compound	ordered moment (measured) [μB]
Pr0.5Ca0.5MnO3 (Mn3+ site, charge-ordered state, for Mn)	2.74
Mn (α, site II, noncollinear antiferromagnetic state, Freeman-Watson form factor, for Mn)	1.99
U(Pt0.95Pd0.05)3 (antiferromagnetic ordered moment, for U)	0.6
HoTiO3 (size; antiparallel to Ho ferromagnetic component, for Ti)	0.55